Laboratory data

Pb2O(CO3) (298 K) was studied experimentally, and its formation enthalpy equals -219.5 kcal/mol.
K2S4(H2O)0.5 (298 K) was studied experimentally, and its formation enthalpy equals -150.5 kcal/mol.
Sr4Al2O7 (α, 298 K) was studied experimentally, and its formation enthalpy equals -976.08 kcal/mol.
As measured, NaOH(H2O) (298.15 K) is found to have a formation enthalpy of -175.56 kcal/mol.
As measured, Mg(ClO4)2(H2O)6 is found to have a formation enthalpy of -583.2 kcal/mol.
As measured, NaCNO is found to have a formation enthalpy of -101.7 kcal/mol.
Bi2Se3 (298 K) was studied experimentally, and its formation enthalpy equals -33.9 kcal/mol.
As measured, TeO2 (298 K) is found to have a formation enthalpy of -77.75 kcal/mol.
Cs2ThCl6 (298 K) was studied experimentally, and its formation enthalpy equals -508.7 kcal/mol.
Ta5Si3 (298 K) was studied experimentally, and its formation enthalpy equals -76 kcal/mol.
As measured, CoS (α, 298 K) is found to have a formation enthalpy of -19.8 kcal/mol.
As2O3 (cubic (octahedral)) was studied experimentally, and its formation enthalpy equals -148.9 kcal/mol.
As measured, MgBr2(H2O)6 (298 K) is found to have a formation enthalpy of -575.4 kcal/mol.
As measured, K3CrCl6 is found to have a formation enthalpy of -446.1 kcal/mol.
TiO (α) was studied experimentally, and its formation enthalpy equals -124.1 kcal/mol.
As measured, (NaPO3)3 (298 K) is found to have a formation enthalpy of -878.6 kcal/mol.
Ba(CN)2 was studied experimentally, and its formation enthalpy equals -48.3 kcal/mol.
As measured, Co(CNO)2 (cyanate, 298 K) is found to have a formation enthalpy of -51.8 kcal/mol.
Pb3SO6 (298 K) was studied experimentally, and its formation enthalpy equals -334.4 kcal/mol.
As measured, MnBr2(H2O) (evaluated from literature thermochemical data, 298.15 K) is found to have a formation enthalpy of -168.5 kcal/mol.
MoO2Cl2 was studied experimentally, and its formation enthalpy equals -173 kcal/mol.
As measured, UO3 (β, orthorhombic, 298 K) is found to have a formation enthalpy of -291.65 kcal/mol.
WO3 (yellow form, 298 K) was studied experimentally, and its formation enthalpy equals -200.84 kcal/mol.
As measured, KF (NaCl type, 298 K) is found to have a formation enthalpy of -135.9 kcal/mol.
RbBrCl2 (298 K) was studied experimentally, and its formation enthalpy equals -116.2 kcal/mol.
BeO (298 K) was studied experimentally, and its formation enthalpy equals -145 kcal/mol.
WCl4 was studied experimentally, and its formation enthalpy equals -112 kcal/mol.
MgTl (298 K) was studied experimentally, and its formation enthalpy equals -12 kcal/mol.
As measured, CeSi2 (298 K) is found to have a formation enthalpy of -50 kcal/mol.
As measured, Cs2SbBr5 (298 K) is found to have a formation enthalpy of -264.5 kcal/mol.
Mo5Si3 (298 K) was studied experimentally, and its formation enthalpy equals -67.8 kcal/mol.
VCl2 (298 K) was studied experimentally, and its formation enthalpy equals -108 kcal/mol.